Reported measurements

composition, source, isomer shift [mm/s]
"SrFeO3 (cubic perovskite, relative to alpha-Fe, for Fe, 298 K)", lab-measured, 0.05
"FeNbO4 (Fe3+ doublet, relative to Rh matrix, for Fe, 300 K)", lab-measured, 0.27
"FeN0.102 (austenite (fcc), vs α-Fe at RT; Fe with 1 N in first shell, none in second; ordered-structure fit, for Fe)", lab-measured, 0.2
"Cs2TeI6 (against 125I/Cu, for Te, 80 K)", lab-measured, 1.65
"Ca2Mg4.7Fe0.3Si8O22(OH)2 (amphibole, relative to Fe; octahedral Fe2+, area fraction 0.10, for Fe, 77 K)", lab-measured, 1.27
"Sm2Fe17N2.61 (powder, 18h site, against α-Fe at room temperature, for Fe, 85 K)", lab-measured, 0.206
"GdCo11.8Fe0.2B6 (against alpha-Fe foil, mean value, for Fe, 4.2 K)", lab-measured, 0.08
"K2FeO4 (relative to 57Co in stainless steel source, for Fe, 298 K)", lab-measured, -0.79
"Al2O3 (corundum, Fe3+ dopant in Al2O3, relative to Fe foil, for Fe)", lab-measured, 0.35
"SrFeO3 (Pm-3m, cubic perovskite, relative to iron metal, for Fe, 4 K)", lab-measured, 0.147
"Ru(NH3)4(SO2)Cl2 (relative to Ru metal at 4.2 K, for Ru, 4.2 K)", lab-measured, -0.5
"SbTeI (against SnO2 (121Sn source), for Sb, 77 K)", lab-measured, -14.7
"FeS2 (Pa-3, pyrite, relative to α-Fe, natural mineral, for Fe)", lab-measured, 0.32
"FeSiO3 (Pbca, orthoferrosilite, M1 site, relative to alpha-Fe, for Fe, 298 K)", lab-measured, 1.182
"Fe2O3 (Ia-3, powder, β, bixbyite, against metallic iron, for Fe, 298 K)", lab-measured, 0.36
"BaFe11MnO19 (hexaferrite, 4f1 site, relative to alpha-Fe, for Fe, 80 K)", lab-measured, 0.2